For CeO2, the band gap is approximately 3.2 eV.

The band gap of Ce2O3 is about 2.4 eV.

CeInPt4 is metallic, so its band gap is 0 eV.

ZnCe6Si2S14 (Eg = 1.8 eV) is a semiconductor.